| composition | linear thermal expansion coefficient [10⁻⁶/K], measured |
|---|---|
| CdS (P63mc, wurtzite) | 4 |
| W2C (293 to 1273 K) | 6 |